{"formula": "NiFe2O4 (spinel, bulk, approximate)", "source": "measured", "saturation magnetisation [T]": 0.32}
{"formula": "FePt (P4/mmm, film, L1_0, approximate maximum magnetisation, multilayer annealed at 800 C)", "source": "measured", "saturation magnetisation [T]": 1.445}
{"formula": "CoFe2O4 (Fd-3m, spinel, 0 K)", "source": "measured", "saturation magnetisation [T]": 0.599}
{"formula": "Fe2O3 (maghemite (γ, cubic), 298 K)", "source": "measured", "saturation magnetisation [T]": 0.478}